formula, source, band gap [eV]
"Si (film, ion-implanted, on sapphire)", measured, 1.1
CuBr, measured, 3.0
"PbS (Fm-3m, rocksalt, direct, 77 K)", measured, 0.31
Ga2PbGeSe6 (orthorhombic), measured, 2.25
Cu2O (cuprite), measured, 2.0
"Th3P4 (I-43d, Th3P4 type)", measured, 0.43
"CdS (F-43m, zincblende, direct, 300 K)", measured, 2.4
"SiC (P63mc, 4H, 300 K)", measured, 3.23
LiCl (approximate value), measured, 9.5
"SnWO4 (P213, β, cubic)", measured, 2.6
"Cu2O (Pn-3m, 4.2 K)", measured, 2.17
"PbSe (Fm-3m, NaCl type, direct, low temperature)", measured, 0.16
"NaBr (Fm-3m, rocksalt, direct, Γ15(3/2)-Γ1 interband threshold, optical absorption, 80 K)", measured, 7.5
Rh2S3 (thermal gap), measured, 0.8
"Pb0.8Sn0.2Te (Fm-3m, NaCl type, direct, at L point, 300 K)", measured, 0.2
AgCl, measured, 3.0
"SiO2 (amorphous, film, approximate)", measured, 9.5
CuCl, measured, 3.4
"PbTe (film, liquid-helium temperature, from magneto-optical band parameters)", measured, 0.19
"HfS2 (P-3m1, 1T)", measured, 1.8
PbTe (altaite), measured, 0.28
"SiC (F-43m, 3C, indirect, Γ15v-X1c)", measured, 2.39
In0.7Ga0.3As0.64P0.36 (300 K), measured, 0.89
"InP (F-43m, sphalerite, conduction minimum at Gamma)", measured, 1.35